- FeGe2 (I4/mcm, CuAl2 type): melting point (experimental) 866 °C
- HfC (approximate): melting point (experimental) 3800 °C
- Al18B4O33 (congruent): melting point (experimental) 1965 °C
- KF (NaCl type): melting point (experimental) 846 °C
- CoSn (incongruent): melting point (experimental) 943 °C
- PrCl3(H2O)7: melting point (experimental) 106 °C
- Mn3Si (incongruent): melting point (experimental) 1030 °C
- BaCrO4: melting point (experimental) 1380 °C